Measured properties

| compound | density [g/cm³], lab-measured |
|---|---|
| Fe3(SO4)4(H2O)14 (römerite) | 2.2 |
| SnO2 (tetragonal) | 7 |
| As2S3 (orpiment, natural mineral, specific gravity) | 3.5 |
| BaSn1.01Pb1.99 (P63/mmc, BaSn2.6Bi0.4 type, X-ray density) | 8.6 |